formula & method & heat capacity [J/(mol K)] \\
\hline
PbO (litharge, 298 K) & experiment & 45.8 \\
NiFe2O4 (298 K) & experiment & 159.17 \\
Fe7S8 (pyrrhotite, 298.15 K) & experiment & 398.57 \\
NaReO4 (298 K) & experiment & 133.89 \\
Cr (Im-3m, bcc, 293 K) & experiment & 23.91 \\
C (amorphous, room temperature or 0-100 C mean) & experiment & 10.3 \\
C (graphite, at about 50 C, 323 K) & experiment & 9.55 \\
KNiF3 (Pm-3m, cubic perovskite, 298 K) & experiment & 114.2 \\